Reported measurements

compound, source, hole mobility [cm²/(V s)]
"Se (amorphous, heavy-mass holes, 300 K)", measured, 0.15